Laboratory data

[lab-measured] MnSO4(H2O) (C2/c, monoclinic, kieserite type, Mn-O(1), sulfate oxygen, for Mn-O): bond length = 2.13 Å
[lab-measured] Cs2B18O28 (P2221, β, mean, triborate ring external, three-coordinated B, for B-O, 298 K): bond length = 1.38 Å
[lab-measured] C (graphite, for C-C, in the basal plane): bond length = 1.41 Å
[lab-measured] Co1.6Mo6S8 (R-3, rhombohedral, shortest distance from M atom in site 1, for Co-S): bond length = 2.325 Å
[lab-measured] K2PtCl6 (Fm-3m, K2PtCl6 type, for Pt-Cl): bond length = 2.3 Å
[lab-measured] Si (for Si-Si): bond length = 2.352 Å
[lab-measured] SrFe(CN)5NO(H2O)4 (C2/m, nitrosyl N, for Fe-N): bond length = 1.64 Å
[lab-measured] MoS2Cl3 (mean S-S distance within S2 groups, for S-S): bond length = 1.98 Å
[lab-measured] K2PtCl4 (for Pt-Cl): bond length = 2.31 Å
[lab-measured] Mo6Se8 (shorter intracluster distance, for Mo-Mo): bond length = 2.684 Å
[lab-measured] NdCo4B4 (P42/n, NdCo4B4 type, for B-B): bond length = 1.81 Å
[lab-measured] ScPO4 (I41/amd, zircon, shorter of two R-O distances, for Sc-O): bond length = 2.15 Å
[lab-measured] SrTb2O4 (Pnma, CaFe2O4 type, Tb(II) site, shortest bond, for Tb-O): bond length = 2.19 Å
[lab-measured] NaV2O5 (V1-O3 bond, for V-O): bond length = 1.93 Å
[lab-measured] Cu (Fm-3m, fcc, for Cu-Cu): bond length = 2.6 Å
[lab-measured] SrSO4 (celestite, average over the 12 M-O bonds of the polyhedron, for Sr-O): bond length = 2.827 Å